Experimental results

compound, source, activation energy of diffusion [eV]
"Si (for Tl, 1373 to 1623 K)", measured, 4
"Si (average value for dopant diffusion, for P)", measured, 3.62
"Bi2O3 (doped with 1% V2O5, low-temperature range, for Bi, 873 K)", measured, 0.99
"Ge (vacancy contribution to self-diffusion, derived from Cu in-diffusion, not tracer, for Ge)", measured, 3.11
"Mg2SiO4 (MgO buffered, uncertainty 1.72 eV, for Mg, along [010], 1373 to 1723 K)", measured, 4.69
"Nb (for N, 573 K)", measured, 1.65
"Ge (effective, interstitial Cu, dislocation-rich crystal, for Cu)", measured, 0.084
"Y (hcp, dilute limit, for H)", measured, 0.6
"Al (impurity diffusion, for Zr, 800 to 910 K)", measured, 2.51
"MgO (Fm-3m, rocksalt, doped with 900 ppm Ca, for O)", measured, 3.97
"Ni (Fm-3m, fcc, apparent activation energy, for He)", measured, 0.81
Ge (for Ag), measured, 1
"Ge (interstitial diffusion, p-type crystals, for Cu, 623 to 1023 K)", measured, 0.33
"Ag (fcc, for Hg)", measured, 1.66
"InP (F-43m, zincblende, for Ag)", measured, 0.59
"NaCl (impurity diffusion at low concentration, not saturation limit, for Co)", measured, 1.1
"ZnS (0.5 atm sulfur vapor; initially wurtzite crystal, preannealed in Zn vapor, probably transformed to zincblende, for S, 973 to 1164 K)", measured, 3.4
"Ni (fcc, substitutional He, dissociation mechanism, for He)", measured, 1.9
"Si (interstitial diffusion, for Li, 298 to 1623 K)", measured, 0.655
"AlSb (for Sb, 843 to 893 K)", measured, 1.7
Pt (for Pt), measured, 2.9356
"Cu (fcc, for D, 720 to 1200 K)", measured, 0.382
"GaAs (intrinsic carrier density, As-rich (1 atm), from outdiffusion profiles, for Si)", measured, 3.91
"Si (mean of several published measurements, for Si)", measured, 4.65